Measured properties

CO (solid, triple point) | measured | melting point -205 °C
Pt0.95Au0.05 (5 wt% Au) | measured | melting point 1760 °C
Cu (polycrystal, oxygen-free copper, 99.95% Cu) | measured | melting point 1080 °C
Ga2La (congruent) | measured | melting point 1450 °C
B2O3 | measured | melting point 460 °C
HfSi (congruent) | measured | melting point 2200 °C
CrSi2 (congruent) | measured | melting point 1490 °C
Ag8SiS6 | measured | melting point 970 °C
CrCl3 (D0_4, trigonal, in sealed quartz tube) | measured | melting point 1150 °C
K2Mg(NO3)4 | measured | melting point 225 °C
SiO2 (α-tridymite (high-temperature form), metastable melting of superheated phase) | measured | melting point 1670 °C
K1.46Pb3.08Bi11.46Se21 (monoclinic, congruent) | measured | melting point 674 °C
Zn | measured | melting point 419 °C
TaCl5 | measured | melting point 207 °C
InP (congruent melting point) | measured | melting point 1060 °C
Te (form stable at room temperature) | measured | melting point 452 °C
LiClO4 | measured | melting point 237 °C
FeCl3(H2O)3.5 (congruent, hydrate in water system) | measured | melting point 32 °C
B2H6 | measured | melting point -166 °C
SnI4 (in SnI4 + TeI reaction product mixture) | measured | melting point 144 °C
Ca3MgSi2O8 (merwinite, incongruent) | measured | melting point 1590 °C
ZnSe (under about 2 atm pressure) | measured | melting point 1520 °C
SrBeF4 (α, stoichiometric) | measured | melting point 954 °C
BiBr3 | measured | melting point 218 °C